Task: give the experimental result for Na10Li2(MnO4)4.
Answer: unit cell a = 10.481 Å, b = 15.184 Å, c = 10.444 Å

Q: What unit cell has been measured for Ca20Al26Mg3Si3O68 (pleochroite (Q phase))?
A: a = 27.638 Å, b = 10.799 Å, c = 5.123 Å.

Q: What unit cell has been measured for Ti (P63/mmc, hcp, along a)?
A: a = 2.953 Å.

Task: give the experimental result for BaB2Si2O8 (powder, maleevite, 298 K).
Answer: unit cell a = 8.206 Å, b = 8.19 Å, c = 9.055 Å